Measured properties

By experiment, one obtains for U a Poisson's ratio of 0.24.
By experiment, one obtains for Fe (298 K) a Poisson's ratio of 0.27.
By experiment, one obtains for KCoF3 (Pm-3m, cubic perovskite, Hill average of measured single-crystal elastic constants, 298 K) a Poisson's ratio of 0.29.
By experiment, one obtains for Pd77.5Ni6Si16.5 (amorphous, 298 K) a Poisson's ratio of 0.41.
Measurements on Fe (Im-3m, α) yield a Poisson's ratio of 0.29.
Measurements on BeO (ceramic, 99.5% beryllia, specific gravity 2.90) yield a Poisson's ratio of 0.26.
Measurements on Dy (P63/mmc, hcp) yield a Poisson's ratio of 0.24.
Measurements on NaCl (halite) yield a Poisson's ratio of 0.24.
By experiment, one obtains for CrCoNi (polycrystal, fcc) a Poisson's ratio of 0.32.
By experiment, one obtains for B4C (ceramic, hot pressed, 21.7 wt% C) a Poisson's ratio of 0.17.
By experiment, one obtains for Ta (bcc, soft annealed) a Poisson's ratio of 0.35.
By experiment, one obtains for Bi6Cu2Se3BrO6 (polycrystal) a Poisson's ratio of 0.26.
By experiment, one obtains for Pu (isotropic) a Poisson's ratio of 0.18.
Measurements on Ge (Fd-3m, diamond cubic, 125 to 375 K) yield a Poisson's ratio of 0.28.
Measurements on SiC (F-43m, 3C) yield a Poisson's ratio of 0.28.
Measurements on SiO2 (amorphous, glass) yield a Poisson's ratio of 0.17.